When In0.914Pb0.086 (77 K) is measured, the thermal conductivity is 24 W/(m K).
Researchers measured Zr (highest-purity specimen, 100 K) and found that its thermal conductivity is 34 W/(m K).
Researchers measured Mn (I-43m, α, 298 K) and found that its thermal conductivity is 7.8 W/(m K).
When Na (173 K) is measured, the thermal conductivity is 141 W/(m K).
Researchers measured S (α (orthorhombic)) and found that its thermal conductivity is 0.269 W/(m K).
When Al2O3 (ceramic, hot pressed, 1473 K) is measured, the thermal conductivity is 5 W/(m K).
Researchers measured BeO (substrate material, 373 K) and found that its thermal conductivity is 200 W/(m K).
Researchers measured Co (77 K) and found that its thermal conductivity is 205 W/(m K).
Researchers measured SiC (298 K) and found that its thermal conductivity is 83.6 W/(m K).
When Al2O3 (R-3c, sapphire, nominal handbook value) is measured, the thermal conductivity is 40 W/(m K).
When Bi2Te3 (298 K) is measured, the thermal conductivity is 1.9 W/(m K).
When W (bcc, 2000 K) is measured, the thermal conductivity is 103 W/(m K).
Researchers measured ZrNiSn (F-43m, half-Heusler, 298 K) and found that its thermal conductivity is 11.14 W/(m K).
Researchers measured Cu (300 K) and found that its thermal conductivity is 398 W/(m K).
Researchers measured C (amorphous, vitreous (glassy) carbon, as carbonized, density 1.54 g/cm3 with closed nanopores, 298 K) and found that its thermal conductivity is 4.6 W/(m K).
Researchers measured C (graphite, Acheson graphite, 773 K) and found that its thermal conductivity is 90.8 W/(m K).